formula & method & melting point [°C] \\
\hline
Li2Mo2O7 & experiment & 600 \\
N2H5NO3 (solid) & experiment & 70 \\
ScB2 (hexagonal) & experiment & 2250 \\
Hg2I2 (I4/mmm, D3_1 type) & experiment & 290 \\
Tl2ZnCl4 & experiment & 360 \\
Pt0.861Cu0.139 (5 wt% Cu) & experiment & 1745 \\
Ru & experiment & 2335 \\
NiO & experiment & 1980 \\